| compound | Curie temperature [K], experimental |
|---|---|
| BaAl8Fe4O19 | 314 |
| Y2Fe17C2.5 (P63/mmc, Th2Ni17 type, C content approximate) | 668 |
| Gd5Si2Ge2 | 277 |
| Co2TiGe (Fm-3m, L2_1) | 380 |
| La1.6Bi0.4MnNiO6 (perovskite) | 255 |
| UAsS (P4/nmm, PbFCl type) | 123 |
| Ni94.7Co0.4Sn4.9 (polycrystal) | 482 |
| Pd0.9809Co0.0191 | 90 |
| Ni3B7O13Cl (boracite, onset of weak ferromagnetism, from antiferromagnetic phase) | 9 |
| La0.67Ca0.33Mn0.9Cr0.1O3 | 232.5 |
| Sm2Fe17N3 (nitrogen content approximate, x about 3) | 750 |
| Mn2CoSn (polycrystal, B2) | 610 |
| La0.81Sr0.19Mn0.975Ga0.025O3 (ceramic, rhombohedral, as-sintered, oxygen excess (O3+γ)) | 242 |
| NdMnSi2 (Cmcm, TbFeSi2 type, Mn sublattice, Nd orders at 40 K) | 441 |
| Fe3O3F (Fd-3m, spinel) | 772 |
| Ni1.2Fe1.7Sb0.1O4 | 820 |
| PtMnSb (F-43m, C1b, slowly cooled from 850 C, ordered) | 582 |
| TmPt2Al3 (Cmmm, YPt2Al3 type) | 4.7 |
| Fe0.94Sn0.06 | 1041 |
| Sr2CrOsO6 (Fm-3m, double perovskite) | 725 |
| Co1.2Ni0.8VO4 (Fd-3m, spinel) | 182 |
| La0.65Sr0.3Ce0.05Mn0.9Cu0.1O3 (rhombohedral) | 305 |
| Mn0.91Co1.09Ge (P63/mmc, polycrystal, hexagonal Ni2In type) | 255 |
| CrO2 | 401 |